compound, source, isomer shift [mm/s]
"ICl (relative to ZnTe, 129I centre shift, for I)", measured, 1.73
"Fe3O4 (magnetite, against alpha-Fe; stoichiometric, 461 kOe sextet, for Fe, 298 K)", measured, 0.72
"Fe2O3 (powder, haematite, against alpha-Fe; minority phase in mixture, for Fe, 295 K)", measured, 0.36
"Fe0.651Ni0.349 (fcc, against alpha-Fe, high-field components, for Fe, 298 K)", measured, 0.061
"Ru(NH3)5(CO)Br2 (relative to Ru metal at 4.2 K, for Ru, 4.2 K)", measured, -0.54
"Fe0.93O (wüstite, relative to alpha-Fe; component with 0.78 mm/s splitting, for Fe, 298 K)", measured, 0.86
"SnOI2 (relative to SnO2, for Sn)", measured, 0.16
"FeS2 (Pa-3, powder, pyrite, against alpha-Fe at room temperature; mineral in coal, gamma-irradiated 284 Gy; quadrupole splitting fixed in fit, for Fe, 90 K)", measured, 0.36
"FeCO3 (siderite, against alpha-Fe, for Fe, 295 K)", measured, 1.24
"SrFeO3 (Pm-3m, cubic perovskite, relative to iron metal, for Fe, 298 K)", measured, 0.055
"Y2Fe14B (8j2 site, vs alpha-Fe, for Fe, 298 K)", measured, 0.05
"FeCoF5(H2O)2 (relative to metallic Fe, for Fe, 293 K)", measured, 0.48
"Y3Fe5O12 (Ia-3d, powder, garnet, 16(a) site, relative to alpha-Fe at room temperature, for Fe, 298 K)", measured, 0.39
"SnBr4 (relative to CaSnO3 at room temperature, for Sn, 77 K)", measured, 1.1
"SnCl4 (relative to CaSnO3 at room temperature, for Sn, 77 K)", measured, 0.8
"FeTiO3 (R-3, ilmenite, against metallic iron at room temperature; ilmenite in lunar rock, for Fe, 295 K)", measured, 1.07
"KIO4 (129I, relative to ZnTe source, for I)", measured, -2.05
"Fe2O3 (powder, maghemite, relative to alpha-Fe; tetrahedral A site Fe3+; natural sample, for Fe, 80 K)", measured, 0.37
"SmRu2 (powder, relative to Ru metal, for Ru, 4.2 K)", measured, 0.02
"Fe0.948Ni0.052 (kamacite, relative to α-Fe at 295 K; phase in Sikhote-Alin meteorite, for Fe, 295 K)", measured, 0.011
"KFe3(SO4)2(OH)6 (powder, jarosite, relative to alpha-Fe; K-rich natural mineral, Aso mine, for Fe, 77 K)", measured, 0.49
"SnTe (125Te, against ZnTe, for Te)", measured, 0.23
"Fe3(PO4)2(H2O)8 (relative to iron metal, Fe site 2, for Fe, 80 K)", measured, 1.34
"Fe2O3 (R-3c, powder, hematite, against 57Fe in Rh; minor phase in strontium ferrite, for Fe, 298 K)", measured, 0.24